According to lab measurements, TiB2 (ceramic, hot hardness series, 1073 K) has a hardness of 5.3 GPa.
According to lab measurements, TiC (Fm-3m, NaCl type, indentation) has a hardness of 31.7 GPa.
According to lab measurements, TiB2 (ceramic, hot pressed, 98% dense) has a hardness of 26 GPa.
In the laboratory, TiB2 (ceramic, hot pressed, 98% dense, 296 K) shows a hardness of 25.6 GPa.